Measured properties

By experiment, one obtains for Tl (calorimetric) a Debye temperature of 100 K. Measurements on ZnP2 (α, tetragonal) yield a Debye temperature of 465 K. Measurements on Sc (high-purity, electrotransport refined, from 1-20 K data, calorimetric) yield a Debye temperature of 347 K. By experiment, one obtains for SiO2 a Debye temperature of 586 K. Measurements on Se (trigonal, calorimetric) yield a Debye temperature of 151 K. Measurements on NaF (Fm-3m, NaCl structure, from room-temperature elastic constants, elastic, 298 K) yield a Debye temperature of 492 K. Measurements on Au (mostly from low-temperature calorimetry) yield a Debye temperature of 165 K. By experiment, one obtains for Pb (from heat capacity near half the Debye temperature, calorimetric) a Debye temperature of 85 K.